Researchers measured FeCr2O4 (at 589.3 nm, chromite) and found that its reflectance is 12 %.
When Mg0.605Al0.395 (film, at 245 nm, δ, vaporized on glass, 298 K) is measured, the reflectance is 72 %.
Researchers measured Au (film, at 1500 nm, freshly evaporated mirror coating) and found that its reflectance is 99 %.
When Ag1.18Cu0.82S (at 400 nm, mckinstryite, R1, polished section) is measured, the reflectance is 25 %.
Researchers measured Fe (at 387.4 nm) and found that its reflectance is 58 %.
Researchers measured NiTe2 (at 589 nm, melonite, in the basal plane) and found that its reflectance is 64 %.
When Ag0.873Al0.127 (film, at 255 nm, α, 298 K) is measured, the reflectance is 34 %.
Researchers measured Pb3Sb8S15 (C2/c, at 640 nm, fülöppite, R2, higher polarised reflectance) and found that its reflectance is 36 %.
When W (at 193 nm) is measured, the reflectance is 64 %.
Researchers measured ZnS (F-43m, at 589 nm, sphalerite) and found that its reflectance is 18 %.
Researchers measured Cu5FeS4 (bornite, in air, visible light, rounded) and found that its reflectance is 18 %.
When CuFeSe2 (Pm-3m, at 400 nm, eskebornite, R2, maximum polarisation) is measured, the reflectance is 28 %.
Researchers measured KFe2S3 (Cmcm, at 580 nm, rasvumite, R2, polished section) and found that its reflectance is 25 %.
Researchers measured Au (film, at 500 nm, evaporated film) and found that its reflectance is 48 %.
Researchers measured SiO2 (at 126 nm, synthesized quartz, uncoated laser mirror, lowered by surface scattering loss) and found that its reflectance is 14 %.
Researchers measured Pd (film, at 1200 nm, evaporated on glass, 293 K) and found that its reflectance is 72 %.